Measured properties

## Ga0.1Al0.9PO4 (free, at 1 kHz, along c)
Experimental results
static permittivity: 5.75